Experimental results

Experiment gives Mg0.70Zn0.10Ga0.20 (amorphous) an electron–phonon coupling constant of 0.333.
Experiments find that Al (empirical, from tunnelling, Tc and specific heat) has an electron–phonon coupling constant of 0.43.
Experiment gives Bi (amorphous, tunnelling) an electron–phonon coupling constant of 2.46.
Experiments find that Mo0.8Re0.2 (bcc, from Tc and Debye temperature, mu* = 0.13 assumed, McMillan) has an electron–phonon coupling constant of 0.68.
Experiments find that Ta has an electron–phonon coupling constant of 0.75.
Experiments find that Mo (empirical value) has an electron–phonon coupling constant of 0.41.
Experiment gives Nb3Sn (tunnelling) an electron–phonon coupling constant of 1.78.
Experiment gives Mo0.5Re0.5 (bcc, from measured Tc with mu* = 0.13, McMillan) an electron–phonon coupling constant of 0.85.
Experiments find that Ta (Im-3m, bcc) has an electron–phonon coupling constant of 0.75.
Experiments find that Ag0.73Al0.27 has an electron–phonon coupling constant of 0.301.
Experiment gives Tc (McMillan) an electron–phonon coupling constant of 0.66.
Experiments find that (Mo0.6Ru0.4)80P20 (amorphous, Coulomb pseudopotential taken as 0.13, McMillan) has an electron–phonon coupling constant of 0.71.